- NiSe (at 400 nm, mäkinenite, R2, polished section): reflectance (measured) 25 %
- Au (film, at 650 nm, freshly evaporated): reflectance (measured) 95.5 %
- Ni3S2 (at 486 nm, heazlewoodite): reflectance (measured) 48.6 %
- Bi2S3 (at 625 nm, bismuthinite, natural mineral, unpolarised, mean of many measurements): reflectance (measured) 42.8 %
- V (at 12398 nm): reflectance (measured) 97.8 %
- NiAs (niccolite, green light, along c): reflectance (measured) 42.8 %
- Ag (film, at 385 nm, evaporated on quartz, 293 K): reflectance (measured) 81.4 %
- FeO(OH) (Pnma, at 420 nm, goethite, minimum): reflectance (measured) 17 %
- Ag1.18Cu0.82S (at 640 nm, mckinstryite, R2, polished section): reflectance (measured) 26.4 %
- Au (film, at 500 nm, evaporated mirror coating, approximate): reflectance (measured) 47 %
- Cu9S8 (at 700 nm, yarrowite, R1, lower-reflectance polarisation): reflectance (measured) 9.44 %
- AsS (P21/c, at 700 nm, realgar, polished section): reflectance (measured) 18.4 %
- Ir0.9Os0.1 (at 556 nm, cubic, natural osmiridium, 10% Os): reflectance (measured) 80 %
- NiAs (P63/mmc, at 546 nm, nickeline, in air, natural mineral, along c): reflectance (measured) 46.1 %
- MgAl2O4 (Fd-3m, at 650 nm, spinel): reflectance (measured) 6.7 %
- CaFe3Si2O8(OH) (at 640 nm, ilvaite, R1, minimum for polarised light): reflectance (measured) 5.2 %
- Tl2Cu3FeSe4 (at 580 nm, bukovite, R2, higher of two polarisations): reflectance (measured) 28.2 %
- Rh (film, at 400 nm, freshly evaporated opaque film): reflectance (measured) 77.4 %
- Sb2S3 (at 650 nm, stibnite, least principal value): reflectance (measured) 30.2 %
- MnOOH (manganite (γ), in air, upper value of bireflectance): reflectance (measured) 21.4 %
- FeCO3 (at 7000 nm, siderite): reflectance (measured) 19 %
- Cr (Im-3m, at 300 nm, bcc): reflectance (measured) 67 %
- Cu6SnMoS8 (at 518 nm, hemusite): reflectance (measured) 24.9 %
- Cu6Hg3Sb4S12 (at 660 nm, gruzdevite): reflectance (measured) 31.9 %